Reported measurements

composition	unit cell (experimental)
CdIn2S4	a = 10.82 Å
Nb3Au0.5Rh0.5 (Pm-3n, polycrystal, W3O type (cP8))	a = 5.169 Å